Experimental results

According to lab measurements, GaAs (p-type, chemically etched surface, orientation unknown, with Hf, 300 K) has a Schottky barrier for holes of 0.68 eV.